Reported measurements

As measured, VO2 (P42/mnm, rutile, metallic phase, just above the 340 K transition, along c) is found to have a linear thermal expansion coefficient of 28 10⁻⁶/K. KCl (Fm-3m, NaCl structure, 100 K) was studied experimentally, and its linear thermal expansion coefficient equals 25.4 10⁻⁶/K. CaCO3 (R-3c, calcite, along c, 273 to 353 K) was studied experimentally, and its linear thermal expansion coefficient equals 26.31 10⁻⁶/K. Al2O3 (ceramic, technical ceramic C799) was studied experimentally, and its linear thermal expansion coefficient equals 7 10⁻⁶/K. Lu2W3O12 (intrinsic (lattice) expansion, axis average) was studied experimentally, and its linear thermal expansion coefficient equals -6.8 10⁻⁶/K. As measured, ThSiO4 (β, monoclinic, along c, 573 K) is found to have a linear thermal expansion coefficient of 3.6 10⁻⁶/K. As measured, MgAl2O4 (spinel, listed for 800 °C) is found to have a linear thermal expansion coefficient of 9 10⁻⁶/K. CdS (greenockite, in the basal plane, 298 K) was studied experimentally, and its linear thermal expansion coefficient equals 6.5 10⁻⁶/K. NaClO3 (303 K) was studied experimentally, and its linear thermal expansion coefficient equals 39.1 10⁻⁶/K. As measured, Al6Si2O13 (mullite, 71.2% Al2O3, 28.6% SiO2, along b, 573 to 1173 K) is found to have a linear thermal expansion coefficient of 7 10⁻⁶/K. Cu3AsS4 (orthorhombic) was studied experimentally, and its linear thermal expansion coefficient equals 3.2 10⁻⁶/K. As measured, Al2O3 (ceramic, 373 K) is found to have a linear thermal expansion coefficient of 5.51 10⁻⁶/K. Y3Al5O12 (garnet, about 1% Nd-doped, along [111], 273 to 523 K) was studied experimentally, and its linear thermal expansion coefficient equals 7.8 10⁻⁶/K. Sb (rhombohedral, in the basal plane, 273 to 833 K) was studied experimentally, and its linear thermal expansion coefficient equals 8.4 10⁻⁶/K. As measured, Zr (P63/mmc, alpha, hcp, mean coefficient relative to length at 0 C, in the basal plane) is found to have a linear thermal expansion coefficient of 5.145 10⁻⁶/K. Er (averaged over directions, 600 K) was studied experimentally, and its linear thermal expansion coefficient equals 10.7 10⁻⁶/K.